Reported measurements

Task: give the experimental result for Fe3O4 (powder, B site, ferrimagnetic phase in used catalyst, for Fe, 295 K).
Answer: hyperfine field 447 kOe

Task: give the experimental result for Fe2F5(H2O)2 (Fe3+ site, for Fe, 4.2 K).
Answer: hyperfine field 538 kOe

Task: give the experimental result for FeTiNdO5 (4f site, for Fe, 0 K).
Answer: hyperfine field 468 kOe

Q: What hyperfine field has been measured for Co (fcc, for Co, 298 K)?
A: 211 kOe.

Task: give the experimental result for FeF3 (for Fe).
Answer: hyperfine field 622 kOe

Q: What hyperfine field has been measured for Fe2O3 (maghemite (γ), for Fe, 295 K)?
A: 500 kOe.

Q: What hyperfine field has been measured for FeTiO3 (R-3, ilmenite, Fe2+ site, for Fe, 5 K)?
A: 47 kOe.

Q: What hyperfine field has been measured for Fe2O3 (γ, octahedral site, for Fe, 300 K)?
A: 499 kOe.

Task: give the experimental result for Ni3Fe (Ni3Fe superstructure, ordered, mean field, complete long-range order, for Fe).
Answer: hyperfine field 270 kOe

Task: give the experimental result for Ti0.5Fe2.5O4 (Fd-3m, spinel, A site Fe3+, subspectrum 2, for Fe, 298 K).
Answer: hyperfine field 441 kOe

Q: What hyperfine field has been measured for Fe3O4 (inverse spinel, tetrahedral A site, Fe3+, for Fe, 298 K)?
A: 491 kOe.

Q: What hyperfine field has been measured for YbFeO3 (distorted perovskite, extrapolated to 0 K, for Fe, 0 K)?
A: 546.5 kOe.

Q: What hyperfine field has been measured for Bi0.6La0.4FeO3 (powder, for Fe, 298 K)?
A: 505 kOe.

Q: What hyperfine field has been measured for Fe7S8 (pyrrhotite, first of three iron sites, for Fe)?
A: 307 kOe.

Task: give the experimental result for Fe3O4 (film, magnetite, higher-field sextet, laser-treated steel surface C1, for Fe, 298 K).
Answer: hyperfine field 489 kOe

Task: give the experimental result for Fe2O3 (powder, hematite, for Fe, 295 K).
Answer: hyperfine field 511 kOe

Q: What hyperfine field has been measured for Fe3O4 (Fe2+ B site, natural sample, for Fe, 77 K)?
A: 499 kOe.

Q: What hyperfine field has been measured for DyMn2 (Fd-3m, C15, for Mn, 1.4 K)?
A: 70 kOe.

Task: give the experimental result for EuTe (Fm-3m, NaCl structure, Te site, zero applied field, conducting sample, for Te, 4.2 K).
Answer: hyperfine field 73 kOe

Task: give the experimental result for Sr2FeO3.7 (Fe(IV), for Fe, 4 K).
Answer: hyperfine field 276 kOe

Q: What hyperfine field has been measured for XeFeF9 (below the Néel temperature, for Fe)?
A: 430 kOe.

Q: What hyperfine field has been measured for Mn3O4 (distorted spinel, 1-2% Sn dopant on octahedral site; peak of wide distribution, for Sn, 5 K)?
A: 46 kOe.

Task: give the experimental result for Fe4N (face-centre Fe site, for Fe).
Answer: hyperfine field 215 kOe

Q: What hyperfine field has been measured for Pt0.07Ni0.93 (for Pt, 29 K)?
A: 340 kOe.